- Rb (I): heat of fusion (measured) 0.52 kcal/mol
- In2Te3: heat of fusion (measured) 20 kcal/mol
- GeSe: heat of fusion (measured) 5.9 kcal/mol
- ZrCl4: heat of fusion (measured) 14 kcal/mol